Values from experiment

By experiment, one obtains for Re0.2Ta0.8 a superconducting temperature of 0.21 K.

Measurements on Al (zero field) yield a superconducting temperature of 1.19 K.

Measurements on NbN (film, thin film directly on GaAs) yield a superconducting temperature of 9 K.

By experiment, one obtains for La1.9Sr0.1CuO4 (ceramic, approximate value, sintered sample) a superconducting temperature of 33 K.

By experiment, one obtains for NbNi2Sn (Fm-3m, Heusler) a superconducting temperature of 2.9 K.

By experiment, one obtains for TlSr1.4La0.6CaCu2O7 (P4/mmm, polycrystal, 1212, nominal composition, optimal doping) a superconducting temperature of 90 K.

Measurements on YbBa2Cu3O7 (film, zero resistance, epitaxial on SrTiO3(100), no Ag) yield a superconducting temperature of 85 K.

By experiment, one obtains for B4ErRh4 (P42/nmc, tP18 (B4CeCo4 type)) a superconducting temperature of 8.7 K.

Measurements on Ga (crystalline) yield a superconducting temperature of 1.1 K.

By experiment, one obtains for La1.76Sr0.24CuO4 (tetragonal, hole concentration 0.27, prepared in 1 bar O2) a superconducting temperature of 28 K.

Measurements on Nb3Sn0.6Sb0.4 (Pm-3n, Cr3Si type) yield a superconducting temperature of 15.8 K.

Measurements on Tl2Ba2CaCu2O8 (ceramic, 2212, oxygen deficient) yield a superconducting temperature of 117.1 K.

By experiment, one obtains for Tl2Ba2CuO6 (Tl-2201, optimally doped) a superconducting temperature of 91 K.

By experiment, one obtains for Hg (solid, approximate, resistance drop to zero) a superconducting temperature of 4.25 K.

By experiment, one obtains for Nb0.5Hf0.5 (Im-3m, polycrystal, bcc, cold-worked) a superconducting temperature of 7.2 K.

By experiment, one obtains for BiCe0.3F0.5La0.3Nd0.1Pr0.2S2Sm0.1O0.5 (P4/nmm) a superconducting temperature of 3 K.